Experimental results

- SiC (β): thermal conductivity (experimental) 120 W/(m K)
- Fe: thermal conductivity (experimental) 75.06 W/(m K)
- CeS (293 K): thermal conductivity (experimental) 39.2 W/(m K)
- Au (high purity, 293 K): thermal conductivity (experimental) 318 W/(m K)
- Bi (smoothed by polynomial fit in temperature, 298 K): thermal conductivity (experimental) 7.963 W/(m K)
- Nd (hexagonal): thermal conductivity (experimental) 17 W/(m K)
- Tl0.22Co4Sb12 (Im-3, filled skutterudite, lattice part, 298 K): thermal conductivity (experimental) 2.9 W/(m K)
- B4C (1248 K): thermal conductivity (experimental) 16 W/(m K)
- V (1273 K): thermal conductivity (experimental) 44 W/(m K)
- MnSi (293 K): thermal conductivity (experimental) 9.4 W/(m K)
- SiO2 (low quartz, in the basal plane, 298 K): thermal conductivity (experimental) 6.5 W/(m K)
- SnS (Pnma, undoped, total, along b, 298 K): thermal conductivity (experimental) 3.3 W/(m K)
- Ge (Fd-3m, diamond): thermal conductivity (experimental) 58.6 W/(m K)
- YbB6 (ceramic, lattice part, total minus Wiedemann-Franz electronic part, hot-pressed, 298 K): thermal conductivity (experimental) 10.9 W/(m K)
- W (293 K): thermal conductivity (experimental) 162.7 W/(m K)
- Ni (400 K): thermal conductivity (experimental) 80.2 W/(m K)
- I: thermal conductivity (experimental) 0.436 W/(m K)
- BeO (ceramic, approximate typical value, dense, fine-grained, 298 K): thermal conductivity (experimental) 300 W/(m K)
- Fe0.9694Al0.0306: thermal conductivity (experimental) 37.2 W/(m K)
- Ho (300 K): thermal conductivity (experimental) 16.2 W/(m K)
- PbS (Fm-3m, rocksalt, 115 K): thermal conductivity (experimental) 5.7 W/(m K)
- TaN (ceramic, pressed and sintered, 298 K): thermal conductivity (experimental) 23 W/(m K)
- Ag (highest-purity specimen, 300 K): thermal conductivity (experimental) 424 W/(m K)
- Cu (rounded design value for building materials): thermal conductivity (experimental) 380 W/(m K)